Reported measurements

Task: give the experimental result for FeF2 (relative to Fe metal, for Fe, 298 K).
Answer: isomer shift 1.36 mm/s

Q: What isomer shift has been measured for Co1.10Fe1.82Sb0.06O4 (spinel, relative to BaSn(Sb)O3 at 100 K, for Sb, 100 K)?
A: -0.6 mm/s.

Task: give the experimental result for FeOOH (γ, relative to sodium nitroprusside, for Fe, 300 K).
Answer: isomer shift 0.648 mm/s

Task: give the experimental result for CuFeS2 (powder, chalcopyrite, relative to alpha-iron; in 30 min leach residue, for Fe, 300 K).
Answer: isomer shift 0.35 mm/s